In the laboratory, Hg (I4/mmm, β, Aa) shows a superconducting temperature of 3.9 K.